LiInS2 (annealed, rose-coloured) by measurement -> unit cell c = 6.482 Å
Nb (bcc, 298 K) by measurement -> unit cell a = 3.301 Å